Measured properties

Q: What Néel temperature has been measured for AgNiO2 (2H delafossite)?
A: 22 K.